Laboratory data

- BaCO3 (298 K): formation enthalpy (lab-measured) -1219 kJ/mol
- BaCO3 (SOL-A, 298.15 K): formation enthalpy (lab-measured) -1216.3 kJ/mol
- HoRh (298 K): formation enthalpy (lab-measured) -174 kJ/mol
- (NH4)2HPO4 (298 K): formation enthalpy (lab-measured) -1566.9 kJ/mol
- Ho2O3 (Ia-3, C-type (bcc), 298.15 K): formation enthalpy (lab-measured) -1881 kJ/mol
- HgO (298 K): formation enthalpy (lab-measured) -90.937 kJ/mol
- SrF2 (298 K): formation enthalpy (lab-measured) -1214 kJ/mol
- CrOCl (298 K): formation enthalpy (lab-measured) -566.47 kJ/mol
- MoS2: formation enthalpy (lab-measured) -276 kJ/mol
- CoTiO3 (trigonal, 298 K): formation enthalpy (lab-measured) -1207.5 kJ/mol
- CdSe (α, 298.15 K): formation enthalpy (lab-measured) -146.2 kJ/mol
- K2Se (298 K): formation enthalpy (lab-measured) -395 kJ/mol